Table 4. Band gap of some solids
Material	Eg (eV)
La3InO	0
LaNi5	0
CaLa2S4	2.7
CuLaPbS3	1.5